composition, source, thermal conductivity [W/(m K)]
"ZrB2 (hexagonal, 293 K)", measured, 60
"CoSn1.5Te1.5 (skutterudite, approximate, extrapolated to room temperature, 298 K)", measured, 2.8
"BeO (ceramic, 99.5% BeO, density 2.80 g/cm3, 293 K)", measured, 230
"BeO (ceramic, sample density 2.8 g/cm3, 2073 K)", measured, 15